Some typical values of the band gap are 2.12 eV for CsZnGdTe3 and 0.46 eV for PbGd2Te4.